Laboratory data

Experiments find that Ta (bcc, 293 K) has a thermal conductivity of 54 W/(m K).
Experiment gives UN (cubic, 300 to 700 K) a thermal conductivity of 18 W/(m K).
Experiment gives Zn (473 K) a thermal conductivity of 112 W/(m K).
Experiment gives Al2O3 (R-3c, ceramic, α (corundum), 99.9% alumina, grain size 15-45 um, 373 K) a thermal conductivity of 28 W/(m K).
Experiment gives Na0.04Ca0.96Al1.96Si2.04O8 (anorthite, 298 K) a thermal conductivity of 1.7 W/(m K).
Experiments find that LaMnO3 (300 K) has a thermal conductivity of 1.9 W/(m K).
Experiments find that Gd2SiO5 (P21/c, monoclinic, undoped, 303 K) has a thermal conductivity of 4.5 W/(m K).
Experiments find that C (graphite, pyrolytic, in the basal plane, 2000 K) has a thermal conductivity of 261 W/(m K).
Experiments find that Kr (solid, 66 K) has a thermal conductivity of 0.5 W/(m K).
Experiments find that Rh (Fm-3m, fcc, 273 to 373 K) has a thermal conductivity of 150 W/(m K).
Experiment gives PbS (2e+18 carriers per cm³, n-type, 77 K) a thermal conductivity of 8 W/(m K).
Experiments find that Al2O3 (ceramic, alumina, 298 K) has a thermal conductivity of 30 W/(m K).
Experiments find that ZrSiO4 (ceramic, zircon, 5-15% porosity, 373 K) has a thermal conductivity of 6.3 W/(m K).
Experiments find that C (graphite, pyrolytic graphite, in the basal plane, 973.2 K) has a thermal conductivity of 549 W/(m K).
Experiments find that SiO2 (polycrystal, alpha-quartz, 298 K) has a thermal conductivity of 7.7 W/(m K).
Experiments find that Ca (273 K) has a thermal conductivity of 186 W/(m K).